composition	melting point (measured) [°C]
CaI2 (P-3m1)	754
EuSb4Te7 (incongruent)	620
NaSn2F5	281
P (molecular solid)	44.1
Cu (electrolytic copper)	1083
V2O5 (approximate value)	650
Pt0.552Rh0.448	1920
ThO2 (Fm-3m, fluorite)	3377
TiN (Fm-3m, B1)	2949
KNO3 (freezing point)	337
Li2SO4	845
U (gamma, body-centred cubic)	1132
Cu3(AsO4)2	1100
WSi2 (I4/mmm, tetragonal, MoSi2 type)	2180
SnF2 (monoclinic)	215
SiO2 (in air)	1723
CdPr2S4 (I-43d, Th3P4 type, congruent)	1500
BeF2	543
ZnO	1973
YAl (incongruent (peritectic decomposition))	1130
Cs2O2	594
Ag55Hg45 (incongruent)	276
KZr2F9	620
HfO2 (approximate)	2900
Al3Zr (I4/mmm, DO23)	1577
NaSCN	310
ThS	2425
InBr2	240
FeS (troilite)	1190
Cr0.88Mo0.12 (solid solution, melting-point minimum)	1860
Tl2BiCl5 (incongruent)	330
KSnCl3	224